[measured] FeCl3: heat of fusion = 40 kJ/mol
[measured] ReF7: heat of fusion = 7.5 kJ/mol
[measured] Si: heat of fusion = 46 kJ/mol
[measured] SnBr4: heat of fusion = 12 kJ/mol
[measured] TiO2 (P42/mnm, rutile): heat of fusion = 67 kJ/mol
[measured] PbO: heat of fusion = 28 kJ/mol
[measured] CrS: heat of fusion = 26 kJ/mol
[measured] AgBr: heat of fusion = 9.1 kJ/mol
[measured] Se (hexagonal): heat of fusion = 5.9 kJ/mol
[measured] Ca2P2O7: heat of fusion = 101 kJ/mol
[measured] Au: heat of fusion = 12 kJ/mol
[measured] AsCl3: heat of fusion = 10 kJ/mol
[measured] Sb: heat of fusion = 20 kJ/mol
[measured] I2: heat of fusion = 16 kJ/mol
[measured] Co (Fm-3m, fcc): heat of fusion = 16 kJ/mol
[measured] PtF6 (cubic): heat of fusion = 4.5 kJ/mol